composition & method & size of the conduction band offset [eV] \\
\hline
Si (with SiO2) & experiment & 3.4 \\
Ga2O3 (ALD-deposited SiO2 film, from valence offset and gaps, with SiO2, SiO2's edge is higher) & experiment & 2.9 \\
ZnO (film, wurtzite, on 6H-SiC, type-II, with SiC) & experiment & 1 \\
(Al0.2Ga0.8)2O3 (β, ALD Al2O3, type I, with Al2O3, Al2O3's edge is higher) & experiment & 1.6 \\